[experimental] Ca3Mn2O7 (I4/mmm, Ruddlesden-Popper n=2): unit cell = a = 3.683 Å, c = 19.575 Å